- Ge (acceptor, second ionization level (E2), for Ni): defect level above the valence band (measured) 0.44 eV